[experimental] Pd2MnIn (ordered): Néel temperature = 142 K
[experimental] URu2Si2 (CeCu2Si2 type, hidden order transition): Néel temperature = 17.5 K
[experimental] GdBa2Cu3O6.5 (Gd spin ordering; insulating sample): Néel temperature = 2.2 K
[experimental] Li2Mn2(MoO4)3: Néel temperature = 1.4 K
[experimental] Er (onset of sinusoidal moment ordering): Néel temperature = 85 K
[experimental] Fe2O3: Néel temperature = 948 K
[experimental] HoNi2B2C: Néel temperature = 5.5 K
[experimental] CeAl: Néel temperature = 9.4 K
[experimental] Sr3Fe2O7: Néel temperature = 115 K
[experimental] CrOCl: Néel temperature = 13.6 K
[experimental] GdFeO3 (Gd ordering, for Gd): Néel temperature = 2.5 K
[experimental] Tb (to helical order): Néel temperature = 229 K
[experimental] LaFe11.375Al1.625 (Fm-3c, NaZn13 type, becomes ferromagnetic below 140 K): Néel temperature = 181 K
[experimental] RbMnF3 (cubic perovskite): Néel temperature = 82.96 K
[experimental] BiCrO3 (C2/c, monoclinic, with weak ferromagnetism): Néel temperature = 109 K
[experimental] Mn3ZnN (Pm-3m, cubic): Néel temperature = 183 K